Values from experiment

compound	Debye temperature (measured) [K]
Cr (Im-3m, bcc, calorimetric, 293 K)	480
U (limit T to 0 K, calorimetric)	248